Laboratory data

By experiment, one obtains for RuBe2 a superconducting temperature of 1.35 K. Measurements on TlBa2Ca2Cu3O9 (ceramic, Tl-1223, approximate value, ambient-pressure synthesis, optimally doped by Ar annealing, oxygen content not determined) yield a superconducting temperature of 130 K. Measurements on B4Rh4Th (P42/nmc, tP18 (B4CeCo4 type)) yield a superconducting temperature of 4.3 K. Measurements on LaBa2Cu3O7 (zero resistance; oxygen content 7-y) yield a superconducting temperature of 92 K. Measurements on La1.85Sr0.15Cu0.985Ni0.015O4 (powder) yield a superconducting temperature of 31.7 K. By experiment, one obtains for Nb0.9967N0.0033 (N in solution, quenched from 1200 C) a superconducting temperature of 9.12 K. By experiment, one obtains for Nb3Ge (zero-disorder value) a superconducting temperature of 21.8 K. By experiment, one obtains for Re0.64Ta0.36 (I-43m, A12) a superconducting temperature of 1.46 K. By experiment, one obtains for YBa2Cu3O6.4 (after local oxygen ordering; 0 K before) a superconducting temperature of 20 K. Measurements on Mo6Se8 (R-3, polycrystal, Chevrel phase, may contain about 10% MoSe2 second phase) yield a superconducting temperature of 6.3 K. Measurements on MoC yield a superconducting temperature of 8 K. By experiment, one obtains for Re24Al5 a superconducting temperature of 3.35 K. Measurements on Tl2Ba2CaCu2O8 (film, zero resistance, c-axis oriented polycrystalline film) yield a superconducting temperature of 100 K. Measurements on IMo6Se7 (Chevrel) yield a superconducting temperature of 7.6 K. Measurements on NbN0.07O0.07 (bcc) yield a superconducting temperature of 6.2 K. Measurements on Nb3Ga (Pm-3n, A15, metastable, near-stoichiometric material) yield a superconducting temperature of 20.3 K. By experiment, one obtains for Tl2Ba2CaCu2O8 (film, Tl-2212, sputtered precursor, thallinated, on MgO, SrTiO3 or CeO2/sapphire) a superconducting temperature of 100 K. By experiment, one obtains for Ba2YCu3O7 (film, zero resistance, epitaxial film on YSZ-buffered Si) a superconducting temperature of 88 K. Measurements on HgBa2Ca2Cu3O8 (Hg-1223, ideal formula) yield a superconducting temperature of 133 K. Measurements on SmFeAsO0.75F0.25 (1111 type) yield a superconducting temperature of 48 K. Measurements on LuNi2B2C yield a superconducting temperature of 16.6 K. By experiment, one obtains for NbN (film, 5 nm film on MgO, unpatterned, approximate) a superconducting temperature of 9 K. By experiment, one obtains for La (hexagonal) a superconducting temperature of 4.88 K. By experiment, one obtains for Mo80P10B10 (amorphous, liquid-quenched) a superconducting temperature of 9 K. By experiment, one obtains for HgBa2Ca3Cu4O10 (Hg-1234, approximate) a superconducting temperature of 130 K. By experiment, one obtains for Ta0.994O0.006 (Im-3m, A2) a superconducting temperature of 4.185 K. Measurements on Ca12Al14O32 (C12A7 electride, onset, electride with 810 S/cm at 300 K) yield a superconducting temperature of 0.2 K. Measurements on Ta0.335Nb0.335Hf0.11Zr0.11Y0.074Mo0.036 (Im-3m, bcc) yield a superconducting temperature of 7.5 K. Measurements on YBa2Cu3O7 (film, (001)-oriented film, zero resistance) yield a superconducting temperature of 90.2 K. Measurements on YBa2Cu3O6.71 (ceramic, orthorhombic, broad, 10-90% transition width 20 K) yield a superconducting temperature of 83 K. By experiment, one obtains for Ti65Nb15Ta20 (polycrystal, recrystallized 875 C, then cold drawn wire) a superconducting temperature of 8.1 K. Measurements on Bi2Sr2CuO6 yield a superconducting temperature of 10 K.